Energy gap
- TaBe12: 0 eV
- RuBe2: 0 eV
- BiPt: 0 eV
- LiBi4Nb3O14: 3.0 eV